Values from experiment

Ba0.917Ca0.083TiO3 (ceramic, tetragonal perovskite, poled, clamped (constant strain), along perpendicular to poling axis) by measurement -> static permittivity 1000
CaCO3 (aragonite, static, along c) by measurement -> static permittivity 7.13
Sr0.25Ba0.75Nb2O6 (4mm, 10 kHz, along c) by measurement -> static permittivity 250
Gd2O3 (film, at 1 kHz, 14 nm epitaxial film on 6H-SiC(0001), mixed monoclinic and cubic bixbyite, 298 K) by measurement -> static permittivity 22
Nb2O5 (film, anodic oxide, dynamic (not steady-state) dielectric constant) by measurement -> static permittivity 41.4
Ca0.67Nd0.33Ti0.67Al0.33O3 (ceramic, microwave frequency) by measurement -> static permittivity 42
C (Fd-3m, diamond, type I, 300 K) by measurement -> static permittivity 5.87
SiO2 (quartz, at 1 MHz, 298 K) by measurement -> static permittivity 4.6
Ca0.3Li0.35Sm0.35TiO3 (ceramic, at microwave (GHz) frequency) by measurement -> static permittivity 114
Sr0.75Ba0.25Nb2O6 (at 10 kHz, along c) by measurement -> static permittivity 6500
BaMnF4 (at 100 MHz, along c, 298 K) by measurement -> static permittivity 7
Li3NbO4 (ceramic, at microwave frequency, sintered at 930 C for 2 h) by measurement -> static permittivity 15.8